LaCu2Si2 has no band gap: it is a metal. Al2SiO5 is an insulator. Its band gap is approximately 9.4 eV. LaPt2Si2 is metallic, so its band gap is 0 eV. The band gap of Mn4Si7 is approximately 0.6 eV.